Values from experiment

Experiments find that Pb (approximate value) has a bulk modulus of 41 GPa.

Experiment gives Cu (Fm-3m, fcc, Hill average from measured single-crystal constants, 298 K) a bulk modulus of 137 GPa.

Experiments find that NaCl (isothermal, 298 K) has a bulk modulus of 23.7 GPa.

Experiments find that CaSO4 (anhydrite, isotropic polycrystal average) has a bulk modulus of 56.1 GPa.

Experiments find that Mg1.7Fe0.22H0.16SiO4 (Fd-3m, ringwoodite, adiabatic, from single-crystal elastic constants, 298 K) has a bulk modulus of 176 GPa.

Experiments find that Al2O3 (ceramic, density 3.90 g/cm3, 298 K) has a bulk modulus of 242.41 GPa.

Experiment gives Au (isothermal, pressure derivative fixed from ultrasonics) a bulk modulus of 163.5 GPa.

Experiments find that Fe3Al2(SiO4)3 (almandite garnet, isothermal) has a bulk modulus of 174 GPa.

Experiments find that NaAlSiO4 (Pnma, polycrystal, calcium ferrite type, third-order Birch-Murnaghan fit, K' refined) has a bulk modulus of 185 GPa.

Experiment gives Si (P63/mmc, hcp, high-pressure phase, extrapolated to zero pressure) a bulk modulus of 72 GPa.

Experiments find that BaSO4 (barite, isotropic polycrystal average) has a bulk modulus of 58.9 GPa.

Experiments find that Fe80B20 (amorphous) has a bulk modulus of 138.3 GPa.

Experiment gives ZrSiO4 (I41/amd, zircon, natural crystal, possibly radiation damaged) a bulk modulus of 205 GPa.

Experiments find that Li2O (Fm-3m, anti-fluorite) has a bulk modulus of 90 GPa.

Experiments find that K (measurement temperature between 1 and 300 K) has a bulk modulus of 3.2 GPa.

Experiments find that Er (hexagonal, adiabatic, from single-crystal elastic constants, Voigt average, 123 K) has a bulk modulus of 46.7 GPa.

Experiment gives Fe3Al2(SiO4)3 (almandine, adiabatic) a bulk modulus of 180 GPa.

Experiment gives KF a bulk modulus of 30.5 GPa.

Experiments find that GaAs (77.4 K) has a bulk modulus of 78.4 GPa.

Experiment gives Mg1.89Si0.97H0.33O4 (Fd-3m, hydrous ringwoodite (γ), adiabatic) a bulk modulus of 155 GPa.

Experiments find that Ti has a bulk modulus of 107.2 GPa.

Experiments find that Fe0.98O (Fm-3m, NaCl structure (B1), isothermal, hydrostatic in neon, pressure derivative fixed at 4, 298 K) has a bulk modulus of 144 GPa.

Experiment gives K (293 K) a bulk modulus of 3.1 GPa.

Experiments find that Mg(OH)2 (isothermal) has a bulk modulus of 39.6 GPa.

Experiment gives Fe (isothermal, 298 K) a bulk modulus of 160 GPa.

Experiment gives SiO2 (P42/mnm, stishovite (rutile), isothermal, K' fixed at 6, 298 K) a bulk modulus of 287 GPa.

Experiment gives Hf (isothermal, 298 K) a bulk modulus of 109 GPa.

Experiments find that NaBr (Fm-3m, rock salt, isothermal, from single-crystal elastic constants, 300 K) has a bulk modulus of 18.65 GPa.

Experiments find that Nb2AlC has a bulk modulus of 165 GPa.

Experiments find that CaF2 (Fm-3m, fluorite, isothermal, from single-crystal elastic constants, 298 K) has a bulk modulus of 81.4 GPa.

Experiment gives Mg65Cu25Y10 (amorphous) a bulk modulus of 48.8 GPa.

Experiment gives CeCu2Si2 a bulk modulus of 125 GPa.